Measured properties

## Mn4B (Fddd, δ, for Mn-B)
Experimental results
bond length: 2.19 Å

## Zn2GeO4 (R-3, willemite type, shortest of four distances, for Zn-O)
Experimental results
bond length: 1.89 Å

## MnO2 (Pnma, ramsdellite, pyramidal oxygen, one bond, for Mn-O)
Experimental results
bond length: 1.89 Å

## CdO2 (Pa-3, pyrite type, for Cd-O)
Experimental results
bond length: 2.29 Å

## Ho4(Si3O10)(SiO4) (P-1, type B rare-earth disilicate, triclinic, mean in third tetrahedron of Si3O10 chain, for Si-O)
Experimental results
bond length: 1.65 Å

## MgH2 (P42/mnm, α, rutile, apical H of the MgH6 octahedron, for Mg-H)
Experimental results
bond length: 1.935 Å

## BaFe12O19 (P63/mmc, magnetoplumbite, octahedral Fe(1)-O(4), for Fe-O)
Experimental results
bond length: 1.995 Å

## Hg0.85S0.15Ba2CuO4.3 (P4/mmm, powder, Hg-1201 type, nominal x=0.15, as prepared, extra interstitial oxygen not counted in formula, for Hg-O)
Experimental results
bond length: 2.001 Å

## Tl2Ba2CaCu2O8 (2212, in-plane, to O1 site, for Cu-O, 296 K)
Experimental results
bond length: 1.9276 Å

## TiCl2 (P-3m1, for Ti-Cl)
Experimental results
bond length: 2.5267 Å

## BiOI (for Bi-O)
Experimental results
bond length: 2.33 Å

## AgMo6Se8 (rhombohedral, intracluster d1, longer Mo-Mo bond in Mo6 octahedron, for Mo-Mo)
Experimental results
bond length: 2.776 Å

## PuMn2 (Fd-3m, Cu2Mg type, for Pu-Pu)
Experimental results
bond length: 3.157 Å

## Pu5Os3 (I4/mcm, W5Si3 type, for Os-Os)
Experimental results
bond length: 2.83 Å

## KTaF6 (for Ta-F)
Experimental results
bond length: 1.86 Å

## Fe2.4C (ε, octahedral coordination, for Fe-C)
Experimental results
bond length: 1.92 Å

## Gd (P63/mmc, A3 (hcp), shorter of two near-neighbour distances, for Gd-Gd, 298 K)
Experimental results
bond length: 3.573 Å

## PuCo2 (Fd-3m, Cu2Mg type, for Pu-Co)
Experimental results
bond length: 2.936 Å

## Co(NH3)5Cl3 (Pnma, for Co-Cl)
Experimental results
bond length: 2.27 Å

## Mg2SiO4 (Pnma, olivine, mean over SiO4 tetrahedron, for Si-O, 297 K)
Experimental results
bond length: 1.63 Å

## KH2PO4 (I-42d, for P-O)
Experimental results
bond length: 1.54 Å

## CaMgSi2O6 (C2/c, diopside, Ca-O(1) bond, two equal, for Ca-O)
Experimental results
bond length: 2.36 Å

## Rb2Ti6O13 (mean of 8 neighbours, for Rb-O)
Experimental results
bond length: 2.92 Å

## YBa2Cu3O6.81 (Pmmm, orthorhombic, Cu(1)-O(1) bond, for Cu-O)
Experimental results
bond length: 1.833 Å